Measured properties

TeO2 (P41212, paratellurite, along [110]) | measured | longitudinal speed of sound 4660 m/s
C (Fd-3m, diamond) | measured | longitudinal speed of sound 18500 m/s